The forbidden gap is 0 eV for CaIr₂ and 0.43 eV for Ca₅Ga₂Sb₆.